When K2SO4 (arcanite) is measured, the unit cell is a = 5.763 Å, b = 10.071 Å, c = 7.476 Å. Researchers measured LiAlSi4O10 (petalite) and found that its unit cell is a = 11.754 Å, b = 5.139 Å, c = 7.63 Å. Researchers measured LiIn(WO4)2 and found that its unit cell is a = 9.595 Å, b = 11.59 Å, c = 4.971 Å. When Ne (Fm-3m, fcc, 20 K) is measured, the unit cell is a = 4.53 Å. Researchers measured CsBr (Fm-3m, β, rock-salt) and found that its unit cell is a = 7.23 Å. When Cr2S3 (α (hP20)) is measured, the unit cell is a = 5.939 Å, c = 11.192 Å. When Th2N2Se (P-3m1, Ce2O2S type) is measured, the unit cell is a = 4.029 Å, c = 7.156 Å. When AgSbS2 (miargyrite, monoclinic) is measured, the unit cell is a = 12.862 Å, c = 13.22 Å. When KAlSiO4 (P6322, kaliophilite, natural, 298 K) is measured, the unit cell is a = 26.93 Å, c = 8.522 Å. When VB2 (P6/mmm, C32) is measured, the unit cell is a = 3 Å, c = 3.06 Å. When LaNdSrCu2O6 is measured, the unit cell is a = 3.854 Å, c = 19.77 Å. Researchers measured PtSn (P63/mmc, niggliite) and found that its unit cell is a = 4.111 Å, c = 5.446 Å.